Laboratory data

compound & method & transition pressure [GPa] \\
\hline
CaCO3 (CaCO3-II, to CaCO3-I (calcite), on decompression, 298 K) & experiment & 0.4 \\
AlN (P63mc, wurtzite, tentatively to NaCl structure) & experiment & 21 \\